Measured properties

Ce (standard enthalpy of atomization) | experimental | cohesive energy 420 kJ/mol
Mo (sublimation enthalpy to atoms at 298 K, 298 K) | experimental | cohesive energy 658.1 kJ/mol
Co3O4 (298 K) | experimental | cohesive energy 3162 kJ/mol
Ta (standard enthalpy of atomisation at 298 K, 298 K) | experimental | cohesive energy 782 kJ/mol